Experimental results

Task: give the experimental result for Ag3AsS3 (proustite, natural mineral, mean value).
Answer: microindentation hardness 123 kgf/mm²

Q: What microindentation hardness has been measured for Mo2C?
A: 1500 kgf/mm².

Q: What microindentation hardness has been measured for In0.48Ga0.52As (load 50 g, extrapolated to crack-free impressions)?
A: 629.5 kgf/mm².

Q: What microindentation hardness has been measured for NbSn2 (δ, phase within annealed cast Nb-Sn alloy)?
A: 600 kgf/mm².

Task: give the experimental result for Cr3C2 (orthorhombic).
Answer: microindentation hardness 1300 kgf/mm²

Q: What microindentation hardness has been measured for ThO2 (thorianite, natural mineral, mean value)?
A: 1018 kgf/mm².

Q: What microindentation hardness has been measured for TaSi2 (load 50 g)?
A: 1407 kgf/mm².

Task: give the experimental result for ZrC (120 g load).
Answer: microindentation hardness 2400 kgf/mm²